Laboratory data

formula	core-level binding energy (measured) [eV]
KI (3s, for I)	1071
KBr (2p3/2, for K)	294.4
Fe (film, 2p3/2, C 1s reference at 284.5 eV, for Fe)	707
B4.55C (polycrystal, rhombohedral, B 1s, B-C bond, for B)	188.5
KBF4 (3p, charging-corrected, relative to vacuum, for K)	23.1
Ti (2p, for Ti)	454.1
AlF1.9(OH)1.1(H2O)1 (powder, pyrochlore, Al 2p, charge reference C 1s 285 eV, for Al)	76
Cs (5p3/2, for Cs)	12.3
In2O (In photoelectron line, for In)	444.1
BaTi0.96Co0.04O3 (Pm-3m, ceramic, cubic, 4d5/2, for Ba)	88.89
Na2HPO4 (1s, for Na)	1071.6
Ni30Au70 (3s1/2, for Ni)	110
RbI (3d5/2, for I)	618.6
Cu (2p3/2, for Cu)	932.5
Co3O4 (film, spinel, 2p1/2, for Co)	795.1
ReO2 (4f7/2, for Re)	42.5
H0.5(Li(H2O)4)2.5(Ni(H2O)4)0.5Ce(H2O)3(CeMo12O42)(H2O)3 (Ni2+, for Ni)	855.1
Ti2O3 (film, 2p3/2, minor component in anodic TiO2 coating, for Ti)	457
Li2Si2O5 (polycrystal, Si 2p, glass ceramic crystallized at 1 atm, for Si)	102.7
FeS (mackinawite, 2p1/2, for S)	163.02
FeBr3 (2p3/2, for Fe)	710.3
Cu2ZnSnS4 (film, 2p1/2, electrodeposited and sulfurized film, for Cu)	952.4
PdF2 (P42/mnm, rutile, 1s, component 1 of 2, for F)	684.6
W (3d5/2, for W)	1809
CuSO4 (2p3/2, for S)	169.1
LiCl (1s1/2, relative to conduction band bottom, for Li)	59.4
HfO2 (amorphous, film, 4f5/2, C 1s at 284.8 eV, for Hf)	19.1
In2O3 (O 1s, average of database entries, for O)	530.6
Pd (4s, weak peak, relative to Fermi level, for Pd)	88
GaN (film, 1s; as-grown surface with C and O, C 1s at 285.4 eV, for N)	397
Sr (3s, for Sr)	358
Re (4p3/2, for Re)	446.8